Reported measurements

[measured] SbSI (paraelectric (phase I), constant electric displacement, 295 K): elastic constant C66 = 6 GPa
[measured] K2Pt(CN)4Br0.3(H2O)3 (zero sound, protonated, tetragonal, 290 K): elastic constant C66 = 6.8 GPa
[measured] TiO2 (P42/mnm, rutile, adiabatic, 298 K): elastic constant C66 = 195 GPa
[measured] CaMoO4 (tetragonal, 293 K): elastic constant C66 = 46 GPa
[measured] Re (hexagonal, 298 K): elastic constant C66 = 171 GPa
[measured] S (α-S): elastic constant C66 = 4.4 GPa
[measured] CaCO3 (aragonite, 298 K): elastic constant C66 = 43 GPa
[measured] TeO2 (paratellurite, constant electric field): elastic constant C66 = 66 GPa
[measured] YNi2B2C (300 K): elastic constant C66 = 142 GPa
[measured] Ru (P63/mmc, hcp, 923 K): elastic constant C66 = 166 GPa